compound & method & density [g/cm³] \\
\hline
NaCl (halite, approximate specific gravity) & experiment & 2.2 \\
Fe (Fe I) & experiment & 7.84 \\
LiMn2O4 (Fd-3m, spinel, theoretical density) & experiment & 4.2 \\
PbSbO2Cl (Cmcm, nadorite) & experiment & 7.02 \\
Eu (cubic) & experiment & 5.244 \\
Np (γ, bcc, high-temperature phase) & experiment & 18.04 \\
CaF2 (220 K) & experiment & 3.1931 \\
Mg2FeH6 & experiment & 2.76 \\